Measured properties

formula, source, density [g/cm³]
"SnO2 (cassiterite, approximate specific gravity of mineral)", lab-measured, 7